Experimental results

formula	melting point (measured) [°C]
W2B (I4/mcm, CuAl2 type)	2770
PbSe (cubic)	1080